Reported measurements

By experiment, one obtains for UNiSn (first-order, with semiconductor-metal transition) a Néel temperature of 43 K.
By experiment, one obtains for UBi (Fm-3m, NaCl type) a Néel temperature of 285 K.
Measurements on NH4MnCl3 (cubic, orthorhombically distorted below TN) yield a Néel temperature of 105 K.
By experiment, one obtains for LiUN2 (R-3m, α-NaFeO2 type) a Néel temperature of 120 K.